Experimental results

When Ne (fcc) is measured, the melting point is 24.56 K.
Researchers measured W and found that its melting point is 3650 K.
When TiO2 (P42/mnm, rutile) is measured, the melting point is 2128 K.
When In2Te3 is measured, the melting point is 943 K.
When N2 (solid) is measured, the melting point is 63.17 K.
Researchers measured Bi2Te3 (rhombohedral) and found that its melting point is 858 K.
When SrF2 (Fm-3m, fluorite, approximate value) is measured, the melting point is 1723 K.
Researchers measured Nd (bcc) and found that its melting point is 1297 K.
When TlSe (β) is measured, the melting point is 619 K.
Researchers measured Cu (bulk) and found that its melting point is 1358 K.
When CdI2 (layer structure) is measured, the melting point is 660 K.
When Ag is measured, the melting point is 1230 K.
When Er is measured, the melting point is 1798 K.
When Cu2ZnSiS4 is measured, the melting point is 1396 K.
When H2 (solid, tritium isotope, T2) is measured, the melting point is 20.62 K.
When SnF2 (γ, tetragonal) is measured, the melting point is 488 K.